Values from experiment

According to lab measurements, SiC (P63mc, 2.5e+18 carriers per cm³, 6H, n-type, nitrogen doped, compensated, Hall, 298 K) has an electron mobility of 72 cm²/(V s). In the laboratory, InP (film, 1e+19 carriers per cm³, Se-doped n-type LPE layer, Hall, 300 K) shows an electron mobility of 963 cm²/(V s). In the laboratory, ZnO (film, 6.4e+20 carriers per cm³, Ga-doped, on glass substrate) shows an electron mobility of 21.69 cm²/(V s). In the laboratory, ZnO (film, 3.3e+16 carriers per cm³, undoped film grown by pulsed laser deposition at 450 C in 3 mTorr oxygen with 8% ozone, Hall) shows an electron mobility of 0.7 cm²/(V s). According to lab measurements, Ge has an electron mobility of 3960 cm²/(V s). According to lab measurements, AlP has an electron mobility of 100 cm²/(V s). In the laboratory, ZnIn2Se4 shows an electron mobility of 35 cm²/(V s). According to lab measurements, InN has an electron mobility of 2700 cm²/(V s). In the laboratory, GaAs (F-43m, zincblende, low-doping limit or highest achieved, 300 K) shows an electron mobility of 8800 cm²/(V s). According to lab measurements, ZnO (film, Al-doped, sputtered, annealed at 650 C under a-Si:H cap) has an electron mobility of 67 cm²/(V s).